Experimental results

Researchers measured Mo6Se8 (rhombohedral, intracluster d2, shorter Mo-Mo bond in Mo6 octahedron, for Mo-Mo) and found that its bond length is 2.684 Å.

When KH2PO4 (ferroelectric orthorhombic, below Curie temperature, for O-H) is measured, the bond length is 1.05 Å.

When LiOH (P4/nmm, red PbO type, for Li-O) is measured, the bond length is 1.96 Å.

Researchers measured AlMgBO4 (Pnma, olivine type, T-O(3) bond of tetrahedron, for B-O) and found that its bond length is 1.4821 Å.

Researchers measured Al (Fm-3m, fcc, for Al-Al) and found that its bond length is 2.85 Å.

When Sb (α, for Sb-Sb) is measured, the bond length is 2.91 Å.

When YbB6 (Pm-3m, CaB6 type, for Yb-B) is measured, the bond length is 3.04 Å.

Researchers measured Ca2P2O7(H2O)2 (P-1, mean over first distinct CaO7 group, for Ca-O) and found that its bond length is 2.44 Å.

Researchers measured GeO2 (P42/mnm, rutile, mean value, for Ge-O) and found that its bond length is 1.88 Å.

When PaH3 (Pm-3n, β-W type, for Pa-H) is measured, the bond length is 2.32 Å.

Researchers measured YbCl2 (SrI2 type, mean over 7 neighbours, for Yb-Cl) and found that its bond length is 2.84 Å.

When Ga (amorphous, film, first peak of radial distribution function, for Ga-Ga, 4.2 K) is measured, the bond length is 2.86 Å.

When NaAlSi3O8 (high albite, mean over T1O tetrahedron, disordered Si/Al, Amelia, for (Si,Al)-O) is measured, the bond length is 1.648 Å.

When CsBr3 (longer bond of asymmetric Br3- anion, for Br-Br) is measured, the bond length is 2.698 Å.

When Ge0.05Si0.95 (film, alloy film on Si(001), for Ge-Si) is measured, the bond length is 2.35 Å.

When V7S8 (P3221, eliopoulosite, mean of V4 octahedron, natural crystal with minor Ni, Fe, for V-S) is measured, the bond length is 2.417 Å.